Measured properties

compound	unit cell (experimental)
RbWF7 (cubic)	a = 10.27 Å
LuCrO3 (orthorhombic)	a = 5.18 Å
Ti (P63/mmc, hcp, 298 K)	a = 2.96 Å
CeFe10Mo2 (I4/mmm, ThMn12 type)	a = 8.57 Å, c = 4.79 Å
HfI4	a = 11.79 Å, b = 11.8 Å, c = 12.9 Å
Na9Sb(Ge2Te6)2 (monoclinic)	a = 9.54 Å, b = 26.25 Å, c = 7.58 Å
KAlSiO4 (kaliophilite, synthetic, 298 K)	a = 5.18 Å, c = 8.56 Å
CsYbP2O7	a = 7.85 Å, b = 10.75 Å, c = 8.69 Å
Ga0.943Ge0.057N0.988 (film, wurtzite, polycrystalline, sputtered at 100 C, EDS composition)	a = 3.21 Å, c = 5.21 Å
VB2 (P6/mmm, AlB2 type, approximate)	a = 3 Å, c = 3.05 Å
FeSbO4 (P42/mnm, C4 (rutile) type)	a = 4.63 Å
V (polycrystal, foil before hydrogenation)	a = 3.03 Å